Measured properties

YBa2Cu3O6.45 (Pmmm, orthorhombic, Cu(1)-O(1) bond, for Cu-O) | experimental | bond length 1.805 Å
Ca4AlSi(SO4)F13(H2O)12 (Fd-3, chukhrovite, longer of two Ca-F distances, for Ca-F) | experimental | bond length 2.411 Å
Zn2Mo3O8 (averaged, within Mo3 triangular cluster, for Mo-Mo) | experimental | bond length 2.524 Å
Ag (amorphous, film, first peak of W(r), for Ag-Ag, 77 K) | experimental | bond length 2.9 Å
H2O (ice IX, average hydrogen-bond length, for O-O, 110 K) | experimental | bond length 2.77 Å
(NH4)2SiF6 (for Si-F) | experimental | bond length 1.688 Å
KSnOPO4 (mean of six bonds, Sn2 octahedron, for Sn-O) | experimental | bond length 2.047 Å
La (Fm-3m, β, fcc, phase stable above 613 K, for La-La) | experimental | bond length 3.75 Å
CsCoCl3 (mean, 12-coordinated Cs, for Cs-Cl) | experimental | bond length 3.68 Å
SiO2 (amorphous, first RDF peak, silica glass, for Si-O) | experimental | bond length 1.62 Å
SiO2 (C2/c, coesite, mean over tetrahedra, for Si-O) | experimental | bond length 1.609 Å
BaMnO3 (P63mc, α, BaNiO3 type, O(II) site, for Ba-O) | experimental | bond length 2.86 Å